| Crystal | Bandgap (eV) |
|---|---|
| Tb₄GaSbS₉ | 2.44 |
| CoGa₂O₄ | 3.55 |
| Ga0.6In0.4As | 0.9 |
| Ga₂Se₃ (sphalerite) | 1.98 |
| GaTe | 1.66 |
| GaFeO₃ | 2.7 |